Al2O3 (R-3c, sapphire, 10^4 to 9x10^9 Hz, along c, 293 K) | experimental | static permittivity 11.53
BeCO3 (at 2 MHz, 291 K) | experimental | static permittivity 9.7
Y2O3 (film, anodic oxide film) | experimental | static permittivity 12
CdSe (for longitudinal acoustic mode, 300 K) | experimental | static permittivity 10.2
LaAlO3 ((110) face, at 10 GHz) | experimental | static permittivity 24
SiO2 (α-quartz, along c) | experimental | static permittivity 4.55
TlBr (at 1 kHz-10 MHz, 298 K) | experimental | static permittivity 30.3
CeO2 (ceramic) | experimental | static permittivity 22
Ba2MgSi2O7 (ceramic, microwave frequency) | experimental | static permittivity 7
Pb0.9Ba0.1(Zn0.2833Nb0.5667Ti0.15)O3 (ceramic, relaxor, room-temperature value, 298 K) | experimental | static permittivity 7000
LiF (100 Hz to 10 MHz, 298 K) | experimental | static permittivity 9
LiF (Fm-3m, rock salt (NaCl type)) | experimental | static permittivity 9